Values from experiment

When Fe (mean up to 100 C) is measured, the linear thermal expansion coefficient is 12.3 10⁻⁶/K.
When MgF2 (P42/mnm, sellaite, along c, 310 K) is measured, the linear thermal expansion coefficient is 14 10⁻⁶/K.
Researchers measured Mg (polycrystal, recommended, averaged from single-crystal data, 100 K) and found that its linear thermal expansion coefficient is 14.6 10⁻⁶/K.
Researchers measured Nd (averaged over directions, 100 K) and found that its linear thermal expansion coefficient is 7.9 10⁻⁶/K.
When Al2SiO5 (sillimanite, along c, 573 to 1173 K) is measured, the linear thermal expansion coefficient is 4.8 10⁻⁶/K.
Researchers measured Er2(MoO4)3 (orthorhombic, along c, 298 to 1073 K) and found that its linear thermal expansion coefficient is -8.57 10⁻⁶/K.
When Cu (polycrystal, engineering copper, 293 to 873 K) is measured, the linear thermal expansion coefficient is 18.6 10⁻⁶/K.
Researchers measured Mg and found that its linear thermal expansion coefficient is 27.1 10⁻⁶/K.